Experimental results

By experiment, one obtains for Si (300 K) a temperature slope of the gap of -0.23 meV/K.
Measurements on AlN (P63mc, wurtzite, 298 K) yield a temperature slope of the gap of -0.56 meV/K.
By experiment, one obtains for PbTe (Fm-3m, rock-salt) a temperature slope of the gap of 0.47 meV/K.
By experiment, one obtains for SnSe (orthorhombic, 300 K) a temperature slope of the gap of -0.43 meV/K.
By experiment, one obtains for In4S5 (p-type, from half-maximum of long-wavelength photoresponse edge, photoconductivity spectral edge) a temperature slope of the gap of -0.3 meV/K.
Measurements on CdTe (optical absorption, 800 K) yield a temperature slope of the gap of -0.54 meV/K.
Measurements on AlSb (optical gap) yield a temperature slope of the gap of -0.3 meV/K.
Measurements on CdTe (optical absorption edge, 116 to 453 K) yield a temperature slope of the gap of -0.41 meV/K.
By experiment, one obtains for ZnTe (linear high-temperature part) a temperature slope of the gap of -0.41 meV/K.
Measurements on Ge (Fd-3m, diamond) yield a temperature slope of the gap of -0.5 meV/K.
By experiment, one obtains for InP (direct) a temperature slope of the gap of -0.29 meV/K.
By experiment, one obtains for Ga2Te3 (F-43m, α, cubic) a temperature slope of the gap of -0.6 meV/K.
Measurements on GaTe (film, optical gap, optical absorption edge, 90 to 343 K) yield a temperature slope of the gap of -0.48 meV/K.
By experiment, one obtains for InP (F-43m, zincblende, 300 K) a temperature slope of the gap of -0.29 meV/K.
By experiment, one obtains for GaAs0.59P0.41 (film, direct gap, n~1e17 cm-3, optical, 77 to 295 K) a temperature slope of the gap of -0.364 meV/K.
By experiment, one obtains for ZnS (P63mc, wurtzite, at Gamma) a temperature slope of the gap of -0.38 meV/K.
Measurements on AlSb yield a temperature slope of the gap of -0.3 meV/K.
Measurements on Ga0.29In0.71As (polycrystal, direct gap, n-type, optical absorption) yield a temperature slope of the gap of -0.51 meV/K.
Measurements on AlAs (direct gap at Γ, not the fundamental gap) yield a temperature slope of the gap of -0.51 meV/K.
Measurements on Mg2Ge (Fm-3m, antifluorite) yield a temperature slope of the gap of -0.9 meV/K.
Measurements on Ge (linear temperature dependence) yield a temperature slope of the gap of -0.34 meV/K.
By experiment, one obtains for AlN a temperature slope of the gap of -0.51 meV/K.
By experiment, one obtains for Ge (indirect gap, optical absorption, 4 to 291 K) a temperature slope of the gap of -0.37 meV/K.
Measurements on InP (F-43m, zinc blende, 300 K) yield a temperature slope of the gap of -0.4 meV/K.
Measurements on ZnTe (F-43m, zinc blende, 300 K) yield a temperature slope of the gap of -0.45 meV/K.
By experiment, one obtains for Bi2Se3 (rhombohedral) a temperature slope of the gap of -0.2 meV/K.
Measurements on GaN (300 K) yield a temperature slope of the gap of -0.48 meV/K.
By experiment, one obtains for AsI3 a temperature slope of the gap of -0.82 meV/K.
Measurements on As2Te3 (amorphous, optical gap, not valid towards 0 K) yield a temperature slope of the gap of -0.5 meV/K.
By experiment, one obtains for Ga0.2In0.8As (polycrystal, direct gap, n-type) a temperature slope of the gap of -0.505 meV/K.
Measurements on Sb2S3 (orthorhombic) yield a temperature slope of the gap of -1 meV/K.
By experiment, one obtains for SiC (P63mc, α, hexagonal, polytype uncertain) a temperature slope of the gap of -0.38 meV/K.